As measured, MoS2 (monolayer, A exciton 1s, lowest of reported values, varies with sample and method) is found to have an exciton binding energy of 0.22 eV.
Xe (fcc, Wannier series Rydberg, fitted for n >= 2) was studied experimentally, and its exciton binding energy equals 1 eV.
Xe (solid, depends on the exciton model applied) was studied experimentally, and its exciton binding energy equals 1 eV.